Values from experiment

As measured, Gd2InNi1.78 (P4/mbm, U3Si2 type) is found to have a unit cell of a = 7.429 Å, c = 3.707 Å. LaCrS3 (triclinic) was studied experimentally, and its unit cell equals a = 5.94 Å, b = 17.2 Å, c = 66.2 Å. PuP (Fm-3m) was studied experimentally, and its unit cell equals a = 5.651 Å. Y0.5Dy0.5Fe2O4 (R-3m, (1,1)-type) was studied experimentally, and its unit cell equals a = 3.53 Å, c = 24.76 Å. As measured, WB2 (P63/mmc, hexagonal) is found to have a unit cell of a = 2.983 Å, c = 13.879 Å. As measured, Mo2CoB2 (W2CoB2 type) is found to have a unit cell of a = 7.087 Å, b = 4.564 Å, c = 3.164 Å. Al71Ni24Fe5 (decagonal quasicrystal, rounded period along tenfold axis, along c) was studied experimentally, and its unit cell equals c = 4 Å. NiSb (hexagonal) was studied experimentally, and its unit cell equals a = 3.948 Å, c = 5.15 Å. As measured, LiFeAs (P4/nmm, tetragonal) is found to have a unit cell of a = 3.772 Å, c = 6.357 Å. Bi0.016WO3 (powder, hexagonal tungsten bronze, nominal Bi content 0.1, actual from XPS) was studied experimentally, and its unit cell equals a = 7.4 Å, c = 7.6 Å. YbCd2 (P63/mmc, MgZn2 type (C14)) was studied experimentally, and its unit cell equals a = 5.991 Å, c = 9.596 Å. As measured, K3Nd(PO4)2 (monoclinic) is found to have a unit cell of a = 9.532 Å, b = 5.631 Å, c = 7.444 Å.